ReB2 (P63/mmc, ReB2 type, shorter of two Re-B distances, for Re-B) | lab-measured | bond length 2.23 Å
ErRh4B4 (P42/nmc, primitive tetragonal, for Rh-B) | lab-measured | bond length 2.18 Å
PbO2 (Pbcn, α, shortest two of six Pb-O distances, for Pb-O) | lab-measured | bond length 2.16 Å
Cs2O (anti-CdI2 type, for Cs-O) | lab-measured | bond length 2.86 Å
Cr(NH3)6CuCl5 (for Cr-N) | lab-measured | bond length 2.0644 Å
ZrSiO4 (I41/amd, zircon, four shorter of eight bonds, for Zr-O) | lab-measured | bond length 2.13 Å
BaF2 (for Ba-F) | lab-measured | bond length 2.68 Å
Cs2S (for Cs-S) | lab-measured | bond length 3.48 Å
MnTe (P63/mmc, NiAs type, for Mn-Te) | lab-measured | bond length 2.92 Å
PrOHSO4 (P21/c, shortest of four, for S-O) | lab-measured | bond length 1.455 Å
Zr(SO4)2(H2O) (P-1, γ, S(1)-O(9), for S-O) | lab-measured | bond length 1.39 Å
YBa2Cu3O6.96 (Pmmm, powder, orthorhombic, Cu2-O2 in-plane bond, for Cu-O, 120 K) | lab-measured | bond length 1.924 Å